Values from experiment

Experiment gives NaFe3S5(H2O)2 (calculated from X-ray cell) a density of 2.9 g/cm³.
Experiment gives Mg2SiO4 (wadsleyite) a density of 3.5 g/cm³.